## Pd (fcc, for D, 218 to 333 K)
Lab-measured results
activation energy of diffusion: 0.21 eV